Laboratory data

CaAl2SiO6 (calcium-aluminium pyroxene, 298 K) | lab-measured | standard entropy 34.6 cal/(mol K)
UO3 (α, orthorhombic, 298 K) | lab-measured | standard entropy 23.76 cal/(mol K)
MgF2 (sellaite, 298.15 K) | lab-measured | standard entropy 13.68 cal/(mol K)
NaAlSi3O8 (analbite, 298 K) | lab-measured | standard entropy 54 cal/(mol K)